{"formula": "NaNbO3 (Pbcm, powder, orthorhombic Pbcm, indirect, UV-visible absorption)", "source": "measured", "optical gap [eV]": 3.42}